formula, source, Vickers hardness [kgf/mm²]
"WC (ceramic, hexagonal, hot-pressed, practically dense)", measured, 1620
B (β-B), measured, 2060
TaC (cubic), measured, 1790
Mo0.966W0.034 (411 K), measured, 105
"Mg0.9956Th0.0044 (Mg solid solution, 4 mass % Th, solution treated and quenched, 293 K)", measured, 43
MnS (alabandite), measured, 251
RhSb2, measured, 650
"ZnS (sphalerite, natural mineral, mean of reported values)", measured, 199
VN (face-centred cubic), measured, 1520
Sn, measured, 7
"Pt0.899Ir0.101 (polycrystal, annealed, typical value, composition converted from wt%)", measured, 110
"SiO2 ((1010) face, polished face, 500 g load)", measured, 1300
"Al2O3 (ceramic, HV30, 2 um grain size, 'pure' alumina tool ceramic)", measured, 1620
"C (Fd-3m, polycrystal, diamond, CVD diamond, binder-free)", measured, 9000
"W0.33NbMoTa (polycrystal, bcc, as laser-clad deposit, some gas porosity)", measured, 485
ZrRh3, measured, 650
"PbS (Fm-3m, galena, 100 g load, polished with diamond on lead lap)", measured, 72
MoB (100 g load), measured, 1570
"CuAs2 (P21/c, paxite, 25 g load)", measured, 146
"GaP (F-43m, zincblende, microhardness, square-based pyramid)", measured, 960
Si3N4, measured, 1720
Mo0.829Ta0.171 (186 K), measured, 416
MgAl2O4 (1073 K), measured, 1050
"U (polycrystal, extruded from powder at 800 C, 72% reduction, density 18.8 g/cm3)", measured, 275
HfC, measured, 2700
"NiTe2 (polycrystal, melonite, 30 g load, mean, natural fine-grained aggregate)", measured, 63
"Pt (purity > 99.99%, no cold reduction)", measured, 40
"SiC (ceramic, indicative value)", measured, 2300
YbB6, measured, 1540
CrB2 (50 g load), measured, 1800
"B4C (R-3m, B4C type)", measured, 3200
Mo0.879W0.121 (77 K), measured, 429